The band gap of MnTe is about 1.3 eV.

RuSbTe and BeTe have band gaps of 0.5 and 2.8 eV, respectively.

Consider Ag8GeTe6, which has a band gap of around 0.43 eV.